Measured properties

| composition | heat capacity [cal/(mol K)], measured |
|---|---|
| GaS (298 K) | 10.998 |
| NbO2 (298 K) | 13.79 |
| W (from fit to measurements, 300 K) | 5.81 |
| Mo (298.16 K) | 5.61 |
| Al2(SO4)3(H2O)6 (298 K) | 117.8 |
| NiAl (298 K) | 10.984 |
| TaC0.99 (cubic, 298 K) | 8.8 |
| Li2O2 (298 K) | 16.88 |
| Ca3(PO4)2 (287 K) | 54 |
| CaP2O6 (mean over range, 287 to 371 K) | 39.5 |
| UN (298 K) | 11.31 |
| Ce2(MoO4)3 (mean over range, 273 to 297 K) | 96 |
| SrO (298 K) | 10.77 |
| UO2 (assessed value, 298 K) | 15.2 |
| KAlSi3O8 (microcline, 298 K) | 49.5 |
| K4Fe(CN)6(H2O)3 (mean over the temperature range, 273 to 310 K) | 115.5 |